Zn(N3)2(H2O)2.5 (P2/c, shorter bond of asymmetric azide, for N-N) was studied experimentally, and its bond length equals 1.16 Å.
As measured, V2O5 (shortest of several distances, for V-O) is found to have a bond length of 1.577 Å.
Mg0.75Fe1.10Mn0.15SiO4 (Pnma, olivine (hortonolite), T site, polyhedron mean, for Si-O) was studied experimentally, and its bond length equals 1.629 Å.
La2Ba2Cu2Sn2O11 (in-plane, approximate, for Cu-O) was studied experimentally, and its bond length equals 2.01 Å.
K2PtCl6 (Fm-3m, K2PtCl6 type, for Pt-Cl) was studied experimentally, and its bond length equals 2.316 Å.
As measured, Tl2(Ba0.8Sr0.2)2Ca2Cu3O9.75 (I4/mmm, powder, Cu1-O1 in-plane, Tl site about 10% deficient, for Cu-O) is found to have a bond length of 1.9235 Å.
Sb5O7I (Pc, 2MA, shortest of many Sb-O distances, Sb(2)-O(7), for Sb-O) was studied experimentally, and its bond length equals 1.88 Å.
As measured, ZrO2 (monoclinic, third type II bond of ZrO7 polyhedron, for Zr-O) is found to have a bond length of 2.151 Å.
As measured, CuF2 (distorted rutile, short bonds of elongated octahedron, for Cu-F) is found to have a bond length of 1.93 Å.
As measured, CuFeO2 (R-3m, delafossite, shortest metal-metal contact, not the Cu-O bond, for Cu-Cu, in the basal plane) is found to have a bond length of 3.04 Å.
As measured, ZnF2(Pb5(CrO4)3SiO4)2 (P-1, hemihedrite, Pb(2)-F, for Pb-F) is found to have a bond length of 2.42 Å.
As measured, BaS (Fm-3m, NaCl type (B1), for Ba-S) is found to have a bond length of 3.193 Å.
In (A6, tetragonal, for In-In) was studied experimentally, and its bond length equals 3.242 Å.
As measured, ZrSiO4 (I41/amd, zircon, shorter of two Zr-O distances, for Zr-O) is found to have a bond length of 2.128 Å.
As measured, LiHSeO4 (O acting as H-bond acceptor, for Se-O) is found to have a bond length of 1.633 Å.
NiPS3 (C2/m, for P-P) was studied experimentally, and its bond length equals 2.148 Å.